[lab-measured] Ta (Hill average of single-crystal elastic constants, 300 K): shear modulus = 69 GPa
[lab-measured] SiO2 (quartz, effective shear modulus of the quartz crystal microbalance plate, not an isotropic average): shear modulus = 29 GPa
[lab-measured] W (drawn wire, 99.2% purity): shear modulus = 148 GPa
[lab-measured] SiC (298 K): shear modulus = 179 GPa
[lab-measured] Mg (polycrystal, hcp): shear modulus = 17 GPa
[lab-measured] KI (Fm-3m, rock salt, Hill average of single-crystal constants, 298 K): shear modulus = 6 GPa
[lab-measured] Sm0.20Y0.80S (Fm-3m, NaCl type, along [100]): shear modulus = 29 GPa
[lab-measured] CsI: shear modulus = 7.3 GPa
[lab-measured] Ti3AlC2 (polycrystal, hot pressed, contains 4.2 wt% TiC): shear modulus = 156 GPa
[lab-measured] Ba0.075Sr0.025Yb0.1Co4Sb12 (Im-3, polycrystal, filled skutterudite, 99.4% dense, ball milled and hot pressed, 298 K): shear modulus = 59 GPa
[lab-measured] NaI (polycrystal, cubic, 293 K): shear modulus = 8.5 GPa
[lab-measured] Mn2SiO4 (olivine, Hill average of single-crystal constants, 298 K): shear modulus = 55 GPa